Values from experiment

composition & method & formation enthalpy [kJ/mol] \\
\hline
Ba(OH)2(H2O)8 (298.15 K) & experiment & -3350 \\
Sr2SiO4 & experiment & -2300 \\
GeO2 (crII, 298.15 K) & experiment & -580 \\
MnO (cubic, 298 K) & experiment & -385 \\
Fe3C (cementite, 298 K) & experiment & 25 \\
MgNH4AsO4(H2O)6 (orthorhombic) & experiment & -3330 \\
TiF4 (amorphous) & experiment & -1650 \\
NaFeO2 (trigonal, 298 K) & experiment & -698 \\
SbBr3 (orthorhombic) & experiment & -259 \\
Sr(ClO4)2 (298 K) & experiment & -773 \\
Fe2(SO4)3 (orthorhombic, 298 K) & experiment & -2580 \\
FeO (298 K) & experiment & -266 \\
Na2S2O3(H2O)5 (298 K) & experiment & -2600 \\
Nb5Si3 (298 K) & experiment & -452 \\
UN1.606 (α, 298 K) & experiment & -381 \\
Co(NH3)6Br2 (cubic) & experiment & -909 \\
Co3O4 (298.15 K) & experiment & -910 \\
TaC (face-centred cubic) & experiment & -145 \\
MgTiO3 (geikielite, rhombohedral, 298 K) & experiment & -1570 \\
Ba3(AsO4)2 (298 K) & experiment & -3420 \\
Zn2TiO4 (spinel, 298.15 K) & experiment & -1650 \\
LaRh (298 K) & experiment & -113 \\
ZrC (298 K) & experiment & -207 \\
V2C (β, hexagonal, 298 K) & experiment & -147 \\